Values from experiment

Researchers measured Zn2In2S5 (hexagonal, polytype IIIa) and found that its unit cell is c = 46.27 Å.

When DyCl3(H2O)6 (298 K) is measured, the unit cell is c = 7.87 Å.

Researchers measured YNbO4 (monoclinic M-phase (fergusonite-like), crystals in a lithium aluminosilicate glass-ceramic, C2/c setting, 298 K) and found that its unit cell is a = 7.052 Å, b = 10.979 Å, c = 5.3 Å.

When Ca5Si2O7(CO3)2 (tilleyite) is measured, the unit cell is a = 15.108 Å, b = 10.241 Å, c = 7.579 Å.

Researchers measured PbCr2Se4 (hexagonal) and found that its unit cell is a = 22.342 Å.

When Al2O3 (γ, tetragonal) is measured, the unit cell is a = 5.62 Å.

When Cu2SiS3 (tetragonal, low-temperature modification) is measured, the unit cell is a = 5.29 Å, c = 5.078 Å.

When FeAl(PO4)(OH)2(H2O) (childrenite, orthorhombic) is measured, the unit cell is a = 10.38 Å, b = 13.36 Å, c = 6.911 Å.

When Mg2Al2SiO5(OH)4 (P6, amesite) is measured, the unit cell is a = 5.31 Å, c = 14.04 Å.

Researchers measured PbCl2 (cotunnite) and found that its unit cell is a = 7.619 Å, b = 9.043 Å, c = 4.534 Å.

When (NPBr2)3 is measured, the unit cell is b = 13.36 Å.

Researchers measured Fe2O3 (maghemite) and found that its unit cell is a = 8.35 Å.

Researchers measured Co3Al2.4Si4.6 (Im-3m, Ge7Ir3 type) and found that its unit cell is a = 8.072 Å.

Researchers measured Sn24As19.3I8 (type I clathrate) and found that its unit cell is a = 22.179 Å.

Researchers measured Cu3N (film, doped with 0.23 at% Ag) and found that its unit cell is a = 3.819 Å.

Researchers measured CsIO3 (perovskite, pseudocubic one-formula cell) and found that its unit cell is a = 4.66 Å.

When TiPt (Pm-3m, B2) is measured, the unit cell is a = 3.192 Å.

Researchers measured FeBe7 (P-6m2, Be7Rh type) and found that its unit cell is a = 4.137 Å, c = 10.72 Å.

Researchers measured Ca4(OH)2Si6O15(H2O)3 (gyrolite) and found that its unit cell is a = 9.72 Å, c = 132.8 Å.

Researchers measured KO2 (I4/mmm, C11a type, tetragonal) and found that its unit cell is a = 4.04 Å, c = 6.704 Å.

Researchers measured KCa2Nb3O10 (powder, orthorhombic) and found that its unit cell is a = 3.872 Å, b = 3.852 Å, c = 29.495 Å.

Researchers measured PtSnS (bowlesite, orthorhombic) and found that its unit cell is a = 6.12 Å, b = 6.12 Å, c = 6.1 Å.

When MnB (B27 (FeB type)) is measured, the unit cell is a = 5.562 Å, b = 2.976 Å, c = 4.146 Å.

Researchers measured Ag3AuSe2 (β (fischesserite, cI48), natural mineral) and found that its unit cell is a = 9.967 Å.

Researchers measured Nd(OH)2NO3 and found that its unit cell is a = 6.42 Å, b = 3.838 Å, c = 7.746 Å.

When Cu2GeS3 (orthorhombic) is measured, the unit cell is a = 11.318 Å, b = 3.78 Å, c = 5.217 Å.

When Al2Si2O5(OH)4 (kaolinite, 298 K) is measured, the unit cell is a = 5.155 Å, b = 8.959 Å, c = 7.407 Å.

When MnCr2S4 (monoclinic high-pressure, cation-deficient NiAs type, quenched from high pressure, ordered) is measured, the unit cell is a = 5.98 Å, b = 3.45 Å.

Researchers measured Al5CuLi3 (Im-3, R, cubic) and found that its unit cell is a = 13.914 Å.

When ZrN0.27 (P-3m1, hexagonal, after hydrogen evacuation at 350 C) is measured, the unit cell is a = 3.266 Å, c = 5.226 Å.

Researchers measured Ca5(PO4)3Cl (P63/m, apatite type) and found that its unit cell is a = 9.598 Å, c = 6.776 Å.

Researchers measured BaFe12O19 (P63/mmc, magnetoplumbite) and found that its unit cell is a = 5.89 Å, c = 23.19 Å.